Measured properties

compound & method & density [g/cm³] \\
\hline
Zr (hcp, 293 K) & experiment & 6.53 \\
MnS (Fm-3m, NaCl type) & experiment & 3.95 \\
GeV4S8 (cubic, calculated from X-ray cell) & experiment & 3.932 \\
Tl2Sn2S5 (monoclinic, calculated from X-ray cell) & experiment & 5.73 \\
AgCuSe (orthorhombic, 473 K) & experiment & 7.721 \\
Ca3Nb2O8 & experiment & 4.23 \\
Ca3Al2(SiO4)3 (grossular) & experiment & 3.65 \\
MoF3 (hexagonal, 298 K) & experiment & 4.64 \\
MgSiO3 (enstatite, orthorhombic pyroxene, 298 K) & experiment & 3.198 \\
BiOBr (tetragonal) & experiment & 8.11 \\
As (given as specific gravity) & experiment & 5.7 \\
Nd (β) & experiment & 6.8 \\
Ca3Cr2(SiO4)3 (Ia-3d, uvarovite, specific gravity) & experiment & 3.85 \\
Hf5Ga1.51Sb1.49 (tetragonal, X-ray density) & experiment & 12.098 \\
Fe2SnS4 (tetragonal) & experiment & 4.32 \\
La3.6Ba2.4Cu1.8O9.6 (P4/mbm, powder) & experiment & 6.67 \\
Cu3(CO3)2(OH)2 (azurite, given as specific gravity) & experiment & 3.77 \\
Bi2Se3 (rhombohedral) & experiment & 7.68 \\
TaBe12 (given as specific gravity) & experiment & 4.18 \\
CrCl2 & experiment & 2.93 \\
HfB2 (ceramic, bulk density) & experiment & 11.2 \\
ZrSiO4 (zircon, approximate, 298 K) & experiment & 4.68 \\
MgCO3(H2O)3 (nesquehonite, calculated density) & experiment & 1.837 \\
Cu2Cl(OH)3 (atacamite) & experiment & 3.75 \\